ZnGa₆Pb₅S₁₅
Band-gap energy: 2.32 eV

Nb₅Ga₃
Band-gap energy: 0 eV